Experiments find that CaF2 (cubic, from single-crystal elastic constants, 300 K) has a bulk modulus of 90 GPa.
Experiment gives ZnS (F-43m, zincblende) a bulk modulus of 82 GPa.
Experiment gives Kr (solid, 77 K) a bulk modulus of 2.1 GPa.
Experiments find that CdAl2Se4 (I-4, defect chalcopyrite, second-order Birch-Murnaghan fit) has a bulk modulus of 52.1 GPa.
Experiments find that SiC (ceramic, armour-grade tile, density 3.155 g/cm3) has a bulk modulus of 214 GPa.
Experiments find that Fe0.95O (wüstite, adiabatic) has a bulk modulus of 153 GPa.
Experiments find that CaMg(CO3)2 (R-3, dolomite) has a bulk modulus of 94.9 GPa.
Experiments find that AgGaTe2 (I-42d, chalcopyrite) has a bulk modulus of 35.7 GPa.